Laboratory data

composition, source, core-level binding energy [eV]
"Lu(IO3)3 (4f, ionization energy from vacuum level, for Lu)", experimental, 16.8